Experimental results

compound	unit cell (experimental)
LiCo0.1Ni0.45Mn0.45O2 (R-3m, powder, layered, synthesised at 800 C)	a = 2.88 Å, c = 14.27 Å
BaZrO3 (Pm-3m, cubic)	a = 4.19 Å
Mn3Si2Te6 (hexagonal)	a = 7.02 Å
FeSO4(H2O) (szomolnokite)	a = 7.12 Å
VO(SO4)(H2O)5 (minasragrite)	a = 6.98 Å, b = 9.72 Å, c = 12.9 Å
CaSiO3 (wollastonite)	a = 7.94 Å, b = 7.32 Å, c = 7.07 Å
Mn0.9Zn0.1Fe2O4 (Fd-3m, spinel)	a = 8.51 Å
Sn20Ga4P20I8 (clathrate-I)	a = 10.95 Å
SrFe0.75Ti0.25O3 (Fm-3m, powder, cubic perovskite, doubled cell, annealed in nitrogen, 298 K)	a = 7.83 Å
BaBi4Ti4O15	c = 41.9 Å
ThC2 (β, body-centred tetragonal)	a = 4.24 Å, c = 5.41 Å
CsAlSi2O6 (isometric)	a = 13.66 Å